Laboratory data

compound, source, ferroelectric Curie temperature [K]
K2ZnI4, experimental, 272
"Ca9.75Y0.5(PO4)7 (whitlockite type, noncentrosymmetric to centrosymmetric transition)", experimental, 1070
KH2PO4, experimental, 123
Sr0.5Ba0.5Nb2O6 (tetragonal), experimental, 403
"PbTiO3 (perovskite, cubic to tetragonal transition)", experimental, 766
(NH4)2SO4 (first-order transition), experimental, 223
"KTa0.62Nb0.38O3 (perovskite, doped with 1.5e-4 per mole Cu, cubic to tetragonal transition, composition estimated from transition temperature)", experimental, 296
CaB3O4(OH)3(H2O), experimental, 271